Values from experiment

- W (at least 99.9% pure, 14 K): thermal conductivity (lab-measured) 60 W/(cm K)
- SiO2 (amorphous, 500 K): thermal conductivity (lab-measured) 0.016 W/(cm K)
- KBr (78.2 K): thermal conductivity (lab-measured) 0.14 W/(cm K)
- Cu (purity at least 99.9%, 5 K): thermal conductivity (lab-measured) 138 W/(cm K)
- Al2O3 (R-3c, ceramic, α, 99.9% pure, grain size 1-6 um, density 3.96 g/cm3, 673 K): thermal conductivity (lab-measured) 0.13 W/(cm K)
- C (Fd-3m, diamond, natural, type II): thermal conductivity (lab-measured) 20 W/(cm K)
- InSb (doped, resistivity 0.0005 ohm cm): thermal conductivity (lab-measured) 0.17 W/(cm K)
- Si (300 K): thermal conductivity (lab-measured) 1.3 W/(cm K)